Experimental results

As measured, CaIn2S4 (Fd-3m, spinel) is found to have a unit cell of a = 10.77 Å. As measured, GaPd2 (Co2Si type) is found to have a unit cell of a = 5.49 Å, b = 4.06 Å, c = 7.81 Å. As measured, Co21Sb2B6 (Fm-3m, Cr23C6 type (tau)) is found to have a unit cell of a = 10.59 Å. As measured, Ni(NH3)4(NO2)2 (trans, monoclinic, 130 K) is found to have a unit cell of a = 10.62 Å, b = 6.81 Å, c = 5.91 Å. Fe(UO2)2(AsO4)2(H2O)8 (powder, metakahlerite, tetragonal) was studied experimentally, and its unit cell equals a = 20.25 Å, c = 17.2 Å. VN (fcc, 298 K) was studied experimentally, and its unit cell equals a = 4.14 Å. As measured, Na4Ca(CO3)3 (Ia-3d, recovered from high pressure) is found to have a unit cell of a = 14.58 Å. As measured, Fe2Mo3O8 (P63mc, kamiokite) is found to have a unit cell of a = 5.78 Å, c = 10.06 Å. As measured, Pb2Ca6MnSi6O18(SO4)2(OH)2(H2O)4 (roeblingite, monoclinic) is found to have a unit cell of c = 13.09 Å. Ba1.5La1.5Cu3O7.3 (P4/mmm, powder, tetragonal defect perovskite) was studied experimentally, and its unit cell equals a = 3.92 Å, c = 11.69 Å. CdPtF6 (R-3, powder, LiSbF6 type) was studied experimentally, and its unit cell equals a = 5.12 Å, c = 14.62 Å. Na2PrF6 (powder, γ-Na2UF6 type, orthorhombic) was studied experimentally, and its unit cell equals a = 5.54 Å, b = 3.97 Å, c = 11.57 Å. VAl11 (cubic) was studied experimentally, and its unit cell equals a = 14.46 Å. As measured, WC (α, hexagonal) is found to have a unit cell of a = 2.91 Å, c = 2.84 Å. As measured, Zn5Cl2(OH)8H2O (R-3m, simonkolleite) is found to have a unit cell of a = 6.34 Å, c = 23.65 Å. In2S3 (β) was studied experimentally, and its unit cell equals a = 10.78 Å. TiAl3 (Pm-3m, metastable L1_2, AuCu3 type, made by mechanical alloying) was studied experimentally, and its unit cell equals a = 3.97 Å. SeO2 (tetragonal) was studied experimentally, and its unit cell equals a = 8.37 Å, c = 5.06 Å. As measured, Li2HfN2 (hexagonal) is found to have a unit cell of a = 3.25 Å, c = 5.46 Å. As measured, NiS (P63/mmc, NiAs type, low-temperature antiferromagnetic phase, at absolute zero, 0 K) is found to have a unit cell of a = 3.45 Å, c = 5.37 Å. CaSe (host lattice for dilute Eu2+ doping) was studied experimentally, and its unit cell equals a = 5.91 Å. K2Ca2Cu(SO4)4(H2O)2 (leightonite) was studied experimentally, and its unit cell equals a = 11.67 Å, b = 16.52 Å, c = 7.49 Å. Nd0.6Sr0.4Co0.7Fe0.3O3 (powder, orthorhombic GdFeO3-type perovskite, oxygen content 3-delta) was studied experimentally, and its unit cell equals a = 5.39 Å, b = 5.43 Å, c = 7.62 Å. As measured, (SnS)1.15TaS2 (misfit layer, SnS layer subcell, misfit direction) is found to have a unit cell of a = 5.74 Å.